[measured] V (3s, relative to Fermi level, for V): core-level binding energy = 66.3 eV
[measured] Sb (3p1/2, for Sb): core-level binding energy = 812.6 eV
[measured] SnCl2(H2O)2 (Sn 3d5/2, referenced to Au 4f5/2 at 87.0 eV, for Sn): core-level binding energy = 486.8 eV
[measured] RhCl3(H2O)3 (3d5/2, for Rh): core-level binding energy = 310 eV
[measured] LiNi0.45Co0.15Mn0.4O2 (R-3m, 2p3/2, Mn4+, for Mn): core-level binding energy = 642.1 eV
[measured] K (2p1/2, relative to vacuum level, for K): core-level binding energy = 299 eV
[measured] InS (3d3/2, for In): core-level binding energy = 452.4 eV
[measured] ZrO2 (Zr 3d5/2, for Zr): core-level binding energy = 181.5 eV
[measured] K2NaPdF6 (1s, higher of two lines, for F): core-level binding energy = 688.9 eV
[measured] MnF3 (2p3/2, for Mn): core-level binding energy = 642.8 eV
[measured] GaF3 (3p3/2, for Ga): core-level binding energy = 108.2 eV
[measured] PdCl2 (3d3/2, referenced to C 1s 285.0 eV, for Pd): core-level binding energy = 343.6 eV
[measured] SnO2 (O 1s, average of database entries, for O): core-level binding energy = 530.6 eV
[measured] Lu2O3 (4p1/2, for Lu): core-level binding energy = 410 eV
[measured] Pr (4s1/2, for Pr): core-level binding energy = 304 eV
[measured] In2S3 (3d5/2, for In): core-level binding energy = 444.3 eV
[measured] Ca (2p3/2, for Ca): core-level binding energy = 346.2 eV
[measured] Na2S2O3 (1s, for Na): core-level binding energy = 1071.6 eV
[measured] Zn0.96Mn0.04O (P63mc, polycrystal, wurtzite, 2p3/2, Mn2+ component, for Mn): core-level binding energy = 640 eV
[measured] YBa2Cu3O7 (film, Cu 2p3/2 main peak, for Cu, 298 K): core-level binding energy = 933.7 eV
[measured] Sc2O3 (2p3/2, for Sc): core-level binding energy = 403.8 eV
[measured] Fe (3p (unresolved 1/2, 3/2), relative to vacuum level (work function added), for Fe): core-level binding energy = 57.54 eV
[measured] CdTe (3d5/2, for Cd): core-level binding energy = 405 eV
[measured] Mo (4p, for Mo): core-level binding energy = 35.1 eV
[measured] Cu2S (2p3/2, for Cu): core-level binding energy = 932.6 eV
[measured] Ag2Se (3d5/2, for Ag): core-level binding energy = 367.9 eV
[measured] KPF2O2 (2p, for P): core-level binding energy = 134.8 eV
[measured] LiCl (2p1/2, for Cl): core-level binding energy = 201.2 eV
[measured] Li2Si2O5 (amorphous, O 1s, bridging oxygen, glass, for O): core-level binding energy = 532.4 eV
[measured] Os (5s1/2, for Os): core-level binding energy = 84 eV
[measured] AlAs ((100) face, 3d, relative to valence band maximum, for As): core-level binding energy = 40.16 eV
[measured] Na2SiO3 (2p, for Si): core-level binding energy = 102 eV